Experiment gives CuInSe2 (limit T to 0 K) a Debye temperature of 207 K.
Experiment gives Ge a Debye temperature of 374 K.
Experiments find that Yb (limit T to 0 K, calorimetric) has a Debye temperature of 118 K.
Experiments find that Mg (fitted to entropy at T, calorimetric, 140 K) has a Debye temperature of 322 K.
Experiments find that Mn (from specific heat near T = half the Debye temperature, calorimetric) has a Debye temperature of 420 K.
Experiment gives Sr (limit as T approaches 0 K) a Debye temperature of 147 K.
Experiment gives Pt (low-temperature limit, calorimetric) a Debye temperature of 229 K.
Experiment gives KBr (Debye-function fit to heat capacity data, calorimetric) a Debye temperature of 177 K.
Experiment gives N2 (solid, determined at T near half the Debye temperature, calorimetric) a Debye temperature of 70 K.
Experiments find that C (diamond, Debye fit near T = 0.3 theta, calorimetric) has a Debye temperature of 2050 K.
Experiments find that HI (from low-temperature heat capacity, calorimetric) has a Debye temperature of 73 K.
Experiment gives Si (room temperature fit, calorimetric, 298 K) a Debye temperature of 625 K.
Experiment gives Mo (from specific heat at T near half the Debye temperature, calorimetric) a Debye temperature of 375 K.
Experiments find that Si (from measurements near half the Debye temperature) has a Debye temperature of 635 K.
Experiments find that RbMnF3 (Pm-3m, perovskite (cubic), from room-temperature elastic constants, Hill average, elastic, 295 K) has a Debye temperature of 376.6 K.
Experiment gives Ag (bulk) a Debye temperature of 225 K.
Experiments find that RbI (low-temperature limit, near 0 K, calorimetric) has a Debye temperature of 103 K.
Experiments find that Cu (defined from zero-point vibrational energy, normal density) has a Debye temperature of 310 K.
Experiment gives Ru (low temperature limit) a Debye temperature of 600 K.
Experiment gives KCl0.618Br0.382 (Fm-3m, rock salt, Hill average from single-crystal constants, elastic, 298 K) a Debye temperature of 201.3 K.
Experiment gives Hf a Debye temperature of 256 K.
Experiment gives Hg (solid, from specific heat between half and 1.5 times theta, calorimetric) a Debye temperature of 96 K.
Experiments find that MgO (low-temperature limit, elastic) has a Debye temperature of 940 K.
Experiment gives Mg1.4Fe0.6SiO4 (Fd-3m, spinel (γ), mean over 350-700 K, from heat capacity, calorimetric, 350 to 700 K) a Debye temperature of 926 K.